Measured properties

By experiment, one obtains for Fe2.44Ti0.56O4 (titanomagnetite, K1, 290 K) a magnetic anisotropy constant of -0.007 MJ/m³. By experiment, one obtains for Mn1.0Fe1.9O4 (78 K) a magnetic anisotropy constant of -0.024 MJ/m³. By experiment, one obtains for Fe0.1Co0.1Ni0.8 (K1, 653 K) a magnetic anisotropy constant of -0.0002 MJ/m³. Measurements on Yb2Co17 (Ku, easy axis c (cone)) yield a magnetic anisotropy constant of 0.38 MJ/m³. Measurements on Co (P63/mmc, hcp, uniaxial perpendicular anisotropy Ku, 293 K) yield a magnetic anisotropy constant of 0.41 MJ/m³. Measurements on Co77Cr23 (P63/mmc, film, hcp, 50 nm thick film, 298 K) yield a magnetic anisotropy constant of 0.068 MJ/m³. Measurements on Fe3B (298 K) yield a magnetic anisotropy constant of -0.3 MJ/m³. By experiment, one obtains for Fe2O3 (γ) a magnetic anisotropy constant of -0.005 MJ/m³. Measurements on Ni0.5Fe2.5O4 (88 K) yield a magnetic anisotropy constant of 0.0039 MJ/m³. Measurements on Co (uniaxial, 4.2 K) yield a magnetic anisotropy constant of 0.7 MJ/m³. By experiment, one obtains for SrFe12O19 (powder) a magnetic anisotropy constant of 0.37 MJ/m³. Measurements on BaFe12O19 (uniaxial Ku1, 298 K) yield a magnetic anisotropy constant of 0.32 MJ/m³. By experiment, one obtains for Zn0.61Fe2.39O4 (90 K) a magnetic anisotropy constant of -0.0092 MJ/m³. By experiment, one obtains for Fe (bcc, cubic K1, 298 K) a magnetic anisotropy constant of 0.048 MJ/m³. Measurements on Ni3Fe (slowly cooled, ordered) yield a magnetic anisotropy constant of -0.0025 MJ/m³. Measurements on BaCo2Fe16O27 (hexagonal, 298 K) yield a magnetic anisotropy constant of -0.19 MJ/m³. By experiment, one obtains for CoFe2O4 (spinel, 293 K) a magnetic anisotropy constant of 0.27 MJ/m³. By experiment, one obtains for Fe3O4 (magnetite, K1, synthetic crystal, at 23957 MHz) a magnetic anisotropy constant of -0.011 MJ/m³. Measurements on Fe (cubic, K1) yield a magnetic anisotropy constant of 0.053 MJ/m³. By experiment, one obtains for MgFe2O4 (K1, 293 K) a magnetic anisotropy constant of -0.0039 MJ/m³. Measurements on Fe0.1Co0.4Ni0.5 (K1, 473 K) yield a magnetic anisotropy constant of -0.0054 MJ/m³. Measurements on Gd2Fe14B (effective K1, 298 K) yield a magnetic anisotropy constant of 1 MJ/m³. Measurements on Fe3O4 (Fd-3m, spinel, K1, approximate maximum negative value, 220 K) yield a magnetic anisotropy constant of -0.015 MJ/m³. Measurements on BaFe12O19 (uniaxial, easy axis c, 298 K) yield a magnetic anisotropy constant of 0.32 MJ/m³.